composition	longitudinal speed of sound (experimental) [km/s]
CdGeAs2 (chalcopyrite)	3.78
LiTaO3 (along c)	6.19
Ge (298 K)	4.9
TiO2 (P42/mnm, polycrystal, rutile)	9.27
MgSiO3 (Pbca, orthoenstatite, Voigt-Reuss-Hill average, 298 K)	8.32
Al2SiO5 (Pnma, sillimanite, Reuss average of single-crystal stiffnesses)	9.35
FeBO3 (trigonal, Hill average from measured single-crystal stiffnesses, 298 K)	9.385
LiTaO3 (along [001])	6.15
Mg2SiO4 (forsterite, along [101])	8.959
Mg1.8Fe0.2SiO4 (olivine, isotropic average, from elastic constants, 300 K)	8.34
CaSO4 (anhydrite)	6.15
Mg2SiO4 (Pnma, olivine, Hill average of single-crystal constants, 298 K)	8.581
Ca0.75Fe4Sb12 (Im-3, polycrystal, skutterudite, 99% dense, 298 K)	4.35
SnO2 (P42/mnm, rutile, Hill average from single-crystal constants, 298 K)	7.062
InP (F-43m, zincblende, along [100])	4.62
Ti2O3 (R-3c, α-Al2O3 type, Hill average of single-crystal constants, 296 K)	8.535